Q: What heat capacity has been measured for CaSO4 (298 K)?
A: 99.66 J/(mol K).